formula & method & refractive index \\
\hline
SnSe (extrapolated to infinite wavelength) & experiment & 3.6 \\